Reported measurements

| composition | unit cell, lab-measured |
|---|---|
| K3CrO4 (P213, powder, γ) | a = 8.31 Å |
| Rb3FeCl5 (tetragonal, Cs3CoCl5 type) | a = 8.79 Å, c = 14.14 Å |
| Pu (γ, orthorhombic) | a = 3.16 Å, b = 5.77 Å, c = 10.16 Å |
| U (Im-3m, γ, bcc, 1078 K) | a = 3.53 Å |